Reported measurements

Task: give the experimental result for Mn5(PO3OH)2(PO4)2(H2O)4 (hureaulite).
Answer: unit cell a = 17.594 Å, b = 9.086 Å, c = 9.404 Å

Task: give the experimental result for Pu2C3 (I-43d, Pu2C3 type).
Answer: unit cell a = 8.135 Å